formula & method & cohesive energy [kJ/mol] \\
\hline
Hf (standard enthalpy of atomisation) & experiment & 669 \\
Y (standard atomisation enthalpy) & experiment & 431 \\
Ca (enthalpy of atomization at 25 °C, 298 K) & experiment & 178 \\
Hg (solid, 0 K) & experiment & 64.5 \\
Ni (enthalpy of atomization at 298.15 K, 298.15 K) & experiment & 429.7 \\
Ir (heat of atomization at 298 K, 298 K) & experiment & 692 \\
Th (enthalpy of atomisation) & experiment & 575.3 \\
Ho (sublimation enthalpy to monatomic gas at 298 K, 298 K) & experiment & 300.8 \\
V & experiment & 514.2 \\
Re (standard atomisation enthalpy at 298 K, 298 K) & experiment & 774 \\
Sr (enthalpy of atomization at 25 C, 298 K) & experiment & 163 \\
La (atomisation enthalpy at 298 K, 298 K) & experiment & 423 \\
SiO2 (atomisation enthalpy) & experiment & 1857 \\
Rb (enthalpy of atomization at 25 C, 298 K) & experiment & 85.8 \\
Cu (enthalpy of atomization at 25 C, 298 K) & experiment & 339 \\
Mn3O4 (enthalpy of atomisation at 298 K, 298 K) & experiment & 3226.6 \\
Ta (atomisation enthalpy at 298.15 K, 298 K) & experiment & 782 \\
Mg (standard enthalpy of atomisation at 298.15 K, 298 K) & experiment & 147.7 \\
Na (sublimation enthalpy) & experiment & 107.3 \\
Hf (sublimation enthalpy at 298.15 K, 298 K) & experiment & 619 \\
Au (Fm-3m, fcc, standard enthalpy of atomisation, 298 K) & experiment & 366.1 \\
Ta (enthalpy of atomization at 298 K, 298 K) & experiment & 774 \\
K & experiment & 90 \\
Ra (sublimation enthalpy at 298 K, 298 K) & experiment & 159 \\
Ga (enthalpy of atomization at 298 K, 298 K) & experiment & 289 \\
Co (enthalpy of atomization at 298 K, from standard state, 298 K) & experiment & 428.4 \\
Fe (standard enthalpy of atomization at 298 K, 298 K) & experiment & 418 \\
Ba (enthalpy of formation of gaseous atoms at 298 K, 298 K) & experiment & 176 \\
Si (Fd-3m, diamond) & experiment & 447.99 \\
In (standard enthalpy of atomisation, 298 K) & experiment & 243 \\
Be (0 K) & experiment & 319.8 \\
Mg (hcp, 0 K) & experiment & 146 \\